- Sc2O3: density (experimental) 3.9 g/cm³
- CoSi (P213, FeSi type): density (experimental) 6.506 g/cm³
- BaZn2Fe16O27 (W-type, X-ray density): density (experimental) 5.37 g/cm³
- CaC2 (tetragonal, 298 K): density (experimental) 2.22 g/cm³
- Mg(MnO4)2(H2O)6 (298 K): density (experimental) 2.18 g/cm³
- Cu2Pb5(SO4)3(CO3)(OH)6 (caledonite): density (experimental) 5.6 g/cm³
- NH4B5O8(H2O)4 (orthorhombic): density (experimental) 1.58 g/cm³
- AlBeSiO4(OH) (P21/c, euclase, 298 K): density (experimental) 3.116 g/cm³
- Pu (γ, in the phase's stability range above 206 C): density (experimental) 17.2 g/cm³
- ZnO (bulk): density (experimental) 5.606 g/cm³
- Er2(SO4)3(H2O)8 (X-ray density): density (experimental) 3.19 g/cm³
- Zr0.944Y0.056O1.972 (tetragonal, 2.9 mol% Y2O3 stabilised (Y-TZP), full density): density (experimental) 6.1 g/cm³